| composition | refractive index, lab-measured |
|---|---|
| BaF2 (at 894 nm) | 1.469 |
| Al (film, at 1500 nm, indicative, varies with preparation) | 2.038 |
| K3Li2Nb5O15 (at 1064.2 nm, along c) | 2.1113 |
| Tl2BrI (at 589 nm) | 2.567 |
| BP (at 454.5 nm, 298 K) | 3.34 |
| Li2Si2O5 (at 589 nm, greatest principal value) | 1.558 |
| Al2SiO4F2 (at 589 nm, topaz, greatest principal value) | 1.63 |
| BeAl2O4 (Pnma, at 589 nm, chrysoberyl, synthetic, greatest principal value) | 1.756 |